Reported measurements

Researchers measured TbH0.20 (1000 K) and found that its unit cell is a = 3.657 Å, c = 5.795 Å. When CaCuGe2O6 (distorted pyroxene) is measured, the unit cell is a = 10.198 Å, b = 9.209 Å, c = 5.213 Å. When Au0.244Cu0.756 is measured, the unit cell is a = 3.758 Å. Researchers measured Nb2N (hexagonal) and found that its unit cell is a = 3.054 Å, c = 5.005 Å.